| Crystal | Energy gap (eV) |
|---|---|
| Ir₂Y₃ | 0 |
| B₂Ir₃Th | 0 |
| Ir₃La₇ | 0 |
| ErIr₄B₄ | 0 |
| IrSn₂ | 0 |
| Ir₂Sc | 0 |